As measured, Nb (298 K) is found to have a standard entropy of 8.6 cal/(mol K).
As measured, ZrCl2 (298 K) is found to have a standard entropy of 26 cal/(mol K).
As measured, Na2MoO4 (298 K) is found to have a standard entropy of 38.1 cal/(mol K).
FeMoO4 (298 K) was studied experimentally, and its standard entropy equals 33.4 cal/(mol K).
As measured, KMnO4 (298 K) is found to have a standard entropy of 41 cal/(mol K).
As measured, CrF3 (298 K) is found to have a standard entropy of 22.45 cal/(mol K).
As measured, As2S3 (298 K) is found to have a standard entropy of 39.1 cal/(mol K).
As measured, MnSiO3 (triclinic, 298 K) is found to have a standard entropy of 24.5 cal/(mol K).